Measured properties

[experimental] As2O3 (from specific heat at T near half the Debye temperature, calorimetric): Debye temperature = 140 K
[experimental] CaMoO4 (Hill average from single-crystal elastic constants, elastic, 298 K): Debye temperature = 433 K
[experimental] Pb (chosen to fit specific heat at 100-300 K, calorimetric, 100 to 300 K): Debye temperature = 86 K
[experimental] K (Debye fit near T = 0.3 theta, calorimetric): Debye temperature = 100 K
[experimental] Cd (fit over the temperature range, calorimetric, 50 to 380 K): Debye temperature = 168 K
[experimental] Au (fitted to entropy at T, calorimetric, 70 K): Debye temperature = 171 K
[experimental] Nd3Ga5O12 (garnet): Debye temperature = 513 K
[experimental] NiSe2 (calorimetric): Debye temperature = 297 K